Experimental results

- NaAlSi2O6 (jadeite, intermediate pair in AlO6 octahedron, for Al-O): bond length (measured) 1.9 Å
- PuS (Fm-3m, NaCl type, for Pu-S): bond length (measured) 2.8 Å
- Ni80P20 (amorphous, film, asymmetric line shape fit, for Ni-Ni, 78 K): bond length (measured) 2.5 Å
- La0.5Ca0.5MnO3 (Pnma, powder, orthorhombic perovskite, mean of six octahedral bonds, nominal composition, for Mn-O, 300 K): bond length (measured) 2 Å
- Te (α, two short intrachain bonds, for Te-Te): bond length (measured) 2.8 Å
- CaB3O4(OH)3(H2O) (P21, colemanite, ferroelectric, water B, O9B-H99B, for O-H): bond length (measured) 1 Å
- ReCl3 (metal-metal bond in Re3 cluster, for Re-Re): bond length (measured) 2.5 Å
- CaMgSi2O6 (C2/c, diopside, Si-O(2) bond, for Si-O): bond length (measured) 1.6 Å